Values from experiment

As measured, Gd1.8Pr1.2Ga0.6Fe4.4O12 (Ia-3d, garnet) is found to have a unit cell of a = 12.527 Å.
Mn11Si19 (P-4n2, 298 K) was studied experimentally, and its unit cell equals c = 47.9 Å.